Researchers measured Si (low field, 298 K) and found that its electron mobility is 1350 cm²/(V s).
When GaAs (3.3e+13 carriers per cm³, n-type, 77 K) is measured, the electron mobility is 174000 cm²/(V s).
When Pb0.90Sn0.10Se (Fm-3m, 7.1e+19 carriers per cm³, rock-salt, n-type, Sb-doped, Hall, 298 K) is measured, the electron mobility is 230 cm²/(V s).
When SiC (F-43m, film, 8e+14 carriers per cm³, 3C, undoped n-type CVD epilayer on Si(100), Hall, 298 K) is measured, the electron mobility is 326 cm²/(V s).